Laboratory data

When CaTiSiO5 (titanite) is measured, the melting point is 1380 °C.
Researchers measured PrSi2 and found that its melting point is 1710 °C.
Researchers measured CdSiP2 (I-42d, chalcopyrite) and found that its melting point is 1120 °C.
When Ni3Al (γ') is measured, the melting point is 1380 °C.
When K3CO3F (incongruent) is measured, the melting point is 688 °C.
Researchers measured S (rhombic α, natural, melt at allotrope equilibrium) and found that its melting point is 110 °C.
Researchers measured CaBr2 (Pnnm) and found that its melting point is 742 °C.
When ZrO2 is measured, the melting point is 2710 °C.
When CaB4O7 is measured, the melting point is 986 °C.
Researchers measured ZnGd2S4 and found that its melting point is 1580 °C.
Researchers measured ZrCl4 (under pressure, sublimes at 1 atm) and found that its melting point is 437 °C.
Researchers measured FNO3 (solid) and found that its melting point is -175 °C.
Researchers measured CaAl2 and found that its melting point is 1080 °C.
When MnS (α, graphite crucible, in Ar-annealed sample) is measured, the melting point is 1600 °C.
Researchers measured SrBPO5 (incongruent) and found that its melting point is 1090 °C.
Researchers measured SrRuO3 (perovskite) and found that its melting point is 2300 °C.